Measurements on GaP (at 225.4 nm) yield a reflectance of 68 %.
By experiment, one obtains for Cr (at 350 nm) a reflectance of 41 %.
Measurements on CuS (P63/mmc, at 486 nm, covellite, along c) yield a reflectance of 27.5 %.
By experiment, one obtains for GaSb (at 413.3 nm, 300 K) a reflectance of 44.4 %.
Measurements on Pb4FeSb6S14 (P21/c, at 640 nm, jamesonite, R1, minimum for polarised light) yield a reflectance of 31.8 %.
By experiment, one obtains for AsSbS3 (P21/c, at 640 nm, getchellite, R2, higher of two polarisations) a reflectance of 27 %.
By experiment, one obtains for Al (film, at 500 nm) a reflectance of 91.8 %.
By experiment, one obtains for Sb2S3 (Pnma, at 580 nm, stibnite, R1, lower of the two polarised reflectances) a reflectance of 31.2 %.
By experiment, one obtains for Rh (at 400 nm, specular, Coblentz and Stair data) a reflectance of 69 %.
Measurements on Pt (at 1064 nm, polished surface) yield a reflectance of 80 %.
Measurements on Mo (at 500 nm, polished, arc melted, relative to magnesium carbonate, 9° incidence, 298 K) yield a reflectance of 56 %.
Measurements on SnO2 (P42/mnm, at 420 nm, cassiterite, minimum) yield a reflectance of 12 %.
Measurements on Ir (at 370 nm, native iridium, cubic, natural mineral, mean, may contain Os, Ru, Pt) yield a reflectance of 62.8 %.
Measurements on PbSO4 (anglesite, visible light) yield a reflectance of 9.5 %.
By experiment, one obtains for Rh (film, at 450 nm, fresh thick layer) a reflectance of 76 %.
By experiment, one obtains for CuS (P63/mmc, at 580 nm, covellite, polarised, R1 of the R1-R2 pair) a reflectance of 3.8 %.
Measurements on Be (at 1000 nm, polished, near-normal incidence) yield a reflectance of 54.5 %.
By experiment, one obtains for Ge (single surface, weakly absorbing spectral region) a reflectance of 36 %.
By experiment, one obtains for Pb5Sb4S11 (P21/c, at 700 nm, boulangerite, R2, polarised) a reflectance of 37.1 %.
Measurements on Ag4Pd3Te4 (at 400 nm, sopcheite, R1 of anisotropic polished section) yield a reflectance of 34.9 %.
By experiment, one obtains for TlFeS2 (at 640 nm, raguinite, R2, higher of the two polarised values) a reflectance of 40.7 %.
By experiment, one obtains for Si (at 9999 nm) a reflectance of 30 %.
Measurements on Pt (film, at 650 nm, freshly evaporated) yield a reflectance of 76.4 %.
By experiment, one obtains for Pd5Sb2 (at 540 nm, stibiopalladinite, hexagonal, polished section, in air) a reflectance of 54.5 %.
Measurements on InAs (at 826.6 nm, derived from measured dielectric function) yield a reflectance of 33.7 %.
Measurements on CuTe (Pmmn, at 400 nm, vulcanite, R1, lower-reflectance polarisation) yield a reflectance of 25.6 %.
By experiment, one obtains for Au (at 413 nm) a reflectance of 36.9 %.
By experiment, one obtains for Cu2S (at 589 nm, chalcocite, polished mineral surface, in air) a reflectance of 31 %.
Measurements on Pt (at 700 nm, polished surface, 293 K) yield a reflectance of 69 %.
Measurements on ZnCr2O4 (Fd-3m, at 650 nm, zincochromite, spinel) yield a reflectance of 11.6 %.
By experiment, one obtains for Al2O3 (at 14000 nm, sapphire) a reflectance of 91 %.
Measurements on Co0.54Al0.46 (Pm-3m, at 390 nm, CsCl structure, polished and annealed, hemispherical collection, 298 K) yield a reflectance of 30.4 %.